Experimental results

[measured] Co (uniaxial): magnetic anisotropy constant = 0.45 MJ/m³